Experimental results

formula	elastic constant C11 (measured) [GPa]
Bi12GeO20	128
Ni (Fm-3m, fcc, 298 K)	251